formula	density (lab-measured) [g/cm³]
Mn5(AsO3OH)2(AsO4)2(H2O)10 (P-1, geigerite, measured specific gravity)	3.05
Mn7Al4(SO4)2(OH)22(H2O)8 (shigaite)	2.32
PdS (tetragonal, 298.15 K)	6.6
Fe0.938Si0.062 (3.2 wt% Si, 298 K)	7.65
CaB2O4(H2O)5 (pentahydroborite)	2
Nb2O5 (P)	4.54
Be (polycrystal, commercial-purity bar)	1.85
As2S3 (P21/c, orpiment, 298 K)	3.49
ZrB2 (ceramic, true specific gravity)	6.1
NiP3	4.19
Co (hexagonal, 293 K)	8.89
CuPb4(SeO3)3(OH)Cl3 (triclinic, calculated from X-ray cell)	5.25